Values from experiment

composition & method & electron mass [m_e] \\
\hline
CdS (polaron, H parallel c, photon energy 0.289 meV, transverse, 1.3 K) & experiment & 0.17 \\
SnO2 (average value) & experiment & 0.25 \\